Researchers measured Co(NH3)6(CrO4)Cl(H2O)3 (for Co-N) and found that its bond length is 1.96 Å.
When ZrCl4 (terminal Cl, for Zr-Cl) is measured, the bond length is 2.307 Å.
Researchers measured Fe2SiO4 (Pnma, olivine, two of four bonds in tetrahedron, for Si-O) and found that its bond length is 1.63 Å.
When C (graphite, for C-C, in the basal plane) is measured, the bond length is 1.4 Å.
Researchers measured C (tetrahedrally bonded (sp3) form, for C-C) and found that its bond length is 1.54 Å.
Researchers measured SrMoO4 (scheelite, for Mo-O) and found that its bond length is 1.778 Å.
Researchers measured Zn (hexagonal, to closest atom in basal plane, for Zn-Zn) and found that its bond length is 2.66 Å.
Researchers measured RbF (for Rb-F) and found that its bond length is 2.7985 Å.
When Ce5S4Cl(AsS3)2 (Cmc21, shorter of two Ce1-Cl distances, for Ce-Cl) is measured, the bond length is 2.84 Å.
When Pt (Fm-3m, A1 (fcc), for Pt-Pt, 298 K) is measured, the bond length is 2.774 Å.
Researchers measured AgO (P21/c, Ag1 (Ag+) site, linear coordination, for Ag-O) and found that its bond length is 2.16 Å.
Researchers measured Kr (fcc, for Kr-Kr) and found that its bond length is 4.01 Å.
When TaC (NaCl type, for Ta-C) is measured, the bond length is 2.23 Å.
Researchers measured Mn7(OH)8(AsO4)2 (allactite, Mn(2) site, to hydroxyl, shortest, for Mn-O) and found that its bond length is 2.085 Å.
When Lu3Fe5O12 (Ia-3d, garnet, tetrahedral site, for Fe-O) is measured, the bond length is 1.867 Å.
Researchers measured TlFeSe2 (C2/m, intra-chain Fe-Fe distance, uniform, for Fe-Fe) and found that its bond length is 2.74 Å.
Researchers measured MnTe (F-43m, zincblende, derived from measured lattice constant, for Mn-Te) and found that its bond length is 2.744 Å.
Researchers measured Sr2P2O7 (average over nine O, Sr(1) site, for Sr-O) and found that its bond length is 2.7214 Å.
Researchers measured CuAgS (stromeyerite, trigonal Cu site, third bond, for Cu-S) and found that its bond length is 2.34 Å.
Researchers measured Al2Be3Si6O18 (P6/mcc, beryl, for Be-O) and found that its bond length is 1.66 Å.
When BeCl2 (for Be-Cl) is measured, the bond length is 2.02 Å.
When Cs3Cr2Cl9 (hexagonal, shorter of two Cr-Cl distances, for Cr-Cl) is measured, the bond length is 2.34 Å.
When (UO)2ErS3 (I4/mmm, for U-O) is measured, the bond length is 2.2984 Å.
When LiHSeO4 (Se-OH, O is H donor, for Se-O) is measured, the bond length is 1.707 Å.